Researchers measured Y3Al5O12 (garnet) and found that its volume thermal expansion coefficient is 20.1 10⁻⁶/K.